S (2p, S8 sulfur, for S) by measurement -> core-level binding energy 164 eV
CuBr2 (2p3/2, screened final-state peak, for Cu) by measurement -> core-level binding energy 934.1 eV
K2TaF7 (2p3/2, charging-corrected, relative to vacuum, for K) by measurement -> core-level binding energy 298.2 eV
LiNbO3 (R3c, 3p3/2, Ti-diffused surface after Ar+ etching, C1s = 284.58 eV, for Nb) by measurement -> core-level binding energy 366.08 eV
Ga (L3 (2p3/2), for Ga) by measurement -> core-level binding energy 1116 eV
CuCl (2p3/2, for Cu) by measurement -> core-level binding energy 932.2 eV
InI3 (3d5/2, for In) by measurement -> core-level binding energy 445.8 eV
CaCO3 (2p3/2, C1s at 285.0 eV, for Ca) by measurement -> core-level binding energy 347 eV
Mo0.8Re0.2S2 (4f7/2, Re2-Re cluster, for Re) by measurement -> core-level binding energy 41.8 eV
In2O3 (film, cubic, 3d5/2, for In) by measurement -> core-level binding energy 444.4 eV
Lu (3p3/2, for Lu) by measurement -> core-level binding energy 2024 eV
CrBr3 (2p3/2, for Cr) by measurement -> core-level binding energy 576.4 eV